Reported measurements

As measured, Nb (Im-3m, bcc, 291 to 373 K) is found to have a linear thermal expansion coefficient of 7.1 10⁻⁶/K. Si3N4 (β, 1000 K) was studied experimentally, and its linear thermal expansion coefficient equals 3 10⁻⁶/K. As measured, Fe (standard conditions) is found to have a linear thermal expansion coefficient of 12 10⁻⁶/K. As measured, SiO2 (quartz, average value, 293 K) is found to have a linear thermal expansion coefficient of 13 10⁻⁶/K. As measured, Cu (1200 K) is found to have a linear thermal expansion coefficient of 23 10⁻⁶/K. Al2O3 (ceramic, 96% purity) was studied experimentally, and its linear thermal expansion coefficient equals 7 10⁻⁶/K. As measured, Pb5(VO4)3Cl (β, monoclinic apatite, along c, 1073 to 1173 K) is found to have a linear thermal expansion coefficient of 201 10⁻⁶/K. La0.85Sr0.15Cr0.95V0.05O3 (ceramic) was studied experimentally, and its linear thermal expansion coefficient equals 10 10⁻⁶/K. Ge33As12Se55 (amorphous) was studied experimentally, and its linear thermal expansion coefficient equals 12 10⁻⁶/K. GaAs (F-43m, zincblende, 300 K) was studied experimentally, and its linear thermal expansion coefficient equals 6 10⁻⁶/K. LaF3 (P-3c1, hexagonal, along a) was studied experimentally, and its linear thermal expansion coefficient equals 16 10⁻⁶/K. PbSe (cubic, 300 K) was studied experimentally, and its linear thermal expansion coefficient equals 19 10⁻⁶/K. VB2 (hexagonal) was studied experimentally, and its linear thermal expansion coefficient equals 6.7 10⁻⁶/K. Mg (along c, 100 K) was studied experimentally, and its linear thermal expansion coefficient equals 16 10⁻⁶/K. As measured, AgGaTe2 (I-42d, powder, chalcopyrite, along c, 301 K) is found to have a linear thermal expansion coefficient of -2.8 10⁻⁶/K. C (graphite, mean coefficient, along c) was studied experimentally, and its linear thermal expansion coefficient equals 27 10⁻⁶/K. As measured, Ni3Al (Pm-3m, L1_2, smoothed values, 800 K) is found to have a linear thermal expansion coefficient of 15 10⁻⁶/K. (Fe0.97Mn0.03)3C (polycrystal, cementite, mean from 293 K to Curie temperature, along c, 293 K) was studied experimentally, and its linear thermal expansion coefficient equals 10 10⁻⁶/K. SrB2O4 (along b) was studied experimentally, and its linear thermal expansion coefficient equals 3 10⁻⁶/K. As measured, Pb (face-centered cubic, 293 K) is found to have a linear thermal expansion coefficient of 29 10⁻⁶/K. SrB2O4 (polycrystal, crystallised glass, 293 to 573 K) was studied experimentally, and its linear thermal expansion coefficient equals 1.2 10⁻⁶/K. As measured, Ti (500 K) is found to have a linear thermal expansion coefficient of 9.8 10⁻⁶/K. As measured, Al0.9957Mo0.0043 (rapidly quenched foil, 1.5 wt% Mo, 423 K) is found to have a linear thermal expansion coefficient of 20 10⁻⁶/K. ZnO (hexagonal, along c) was studied experimentally, and its linear thermal expansion coefficient equals 3.7 10⁻⁶/K. As measured, MgSiO3 (protoenstatite, 573 to 973 K) is found to have a linear thermal expansion coefficient of 9.8 10⁻⁶/K. MoSi2 (ceramic, mean up to 1500 C) was studied experimentally, and its linear thermal expansion coefficient equals 9 10⁻⁶/K. As measured, ZnSe (800 K) is found to have a linear thermal expansion coefficient of 12 10⁻⁶/K. As measured, Ru (hexagonal, in the basal plane, 298 K) is found to have a linear thermal expansion coefficient of 5.8 10⁻⁶/K. As measured, Re (P63/mmc, hcp, 773 K) is found to have a linear thermal expansion coefficient of 6.1 10⁻⁶/K. As measured, H2 (P63/mmc, hcp, normal hydrogen (75% ortho), in equilibrium with vapour, in the basal plane, 5 K) is found to have a linear thermal expansion coefficient of 235 10⁻⁶/K. Cs (mean value, solid below melting point) was studied experimentally, and its linear thermal expansion coefficient equals 97 10⁻⁶/K. As measured, WC (P-6m2, WC type) is found to have a linear thermal expansion coefficient of 3.8 10⁻⁶/K.